Reported measurements

[measured] PbTe (equation-of-state fit to V(p), K' fixed at 4): bulk modulus = 45.6 GPa
[measured] Al: bulk modulus = 75.7 GPa